Pr2NiB10 (Pbam) by measurement -> magnetic order antiferromagnetic
GdCl3 by measurement -> magnetic order ferromagnetic
CrVF5 by measurement -> magnetic order ferrimagnetic
UOSe by measurement -> magnetic order antiferromagnetic
Dy2O2Se (P-3m1) by measurement -> magnetic order antiferromagnetic
TmTiO3 (polycrystal) by measurement -> magnetic order ferrimagnetic
DySb (type-II, zero field) by measurement -> magnetic order antiferromagnetic
GdIH0.86 by measurement -> magnetic order antiferromagnetic
EuSe (below 1.8 K, low field) by measurement -> magnetic order antiferromagnetic
CoUO4 (Imma, orthorhombic Ibmm) by measurement -> magnetic order antiferromagnetic
BiFeO3 (perovskite, G-type with spiral spin structure when undoped) by measurement -> magnetic order antiferromagnetic
LaSr2Mn2O7 (A-type, layered, moments in ab-plane) by measurement -> magnetic order antiferromagnetic
TbCo2B2C by measurement -> magnetic order ferromagnetic
BaMnF4 (spins near b axis, canted) by measurement -> magnetic order antiferromagnetic
Fe3Mn (ordered alloy) by measurement -> magnetic order antiferromagnetic
Gd5Si2Ge2 (α, orthorhombic, low-temperature phase, below 276 K) by measurement -> magnetic order ferromagnetic